(NH2OH)2(H2SO4) (298 K) by measurement -> formation enthalpy -282.5 kcal/mol
CdSO4(H2O)1 (298 K) by measurement -> formation enthalpy -294.37 kcal/mol
PbCl2 (298 K) by measurement -> formation enthalpy -85.68 kcal/mol
Na2PbO3 (298 K) by measurement -> formation enthalpy -205 kcal/mol